Measured properties

| formula | electron mobility [cm²/(V s)], experimental |
|---|---|
| SiC (R3m, 1.2e+18 carriers per cm³, 15R, n-type, nitrogen doped, compensated, Hall, 298 K) | 110 |
| InP (n-type, Hall, 300 K) | 4750 |
| In2O3 (film, 3e+19 carriers per cm³, doped with 1 at.% Mo, sprayed polycrystalline film, Hall) | 10.79 |
| Hg0.8Cd0.2Te (2e+16 carriers per cm³, n-type, annealed in Hg vapour, nominal composition, Hall, 77 K) | 140000 |